Copper antimony disulphide and lanthanum(III) sulfide (La2S3) have band gaps of 1.5 and 2.8 eV, respectively.

Na2Ga2SnS6 has a 2.29 eV band gap.

Copper iron disulfide (CuFeS2)'s band gap is around 0.53 eV.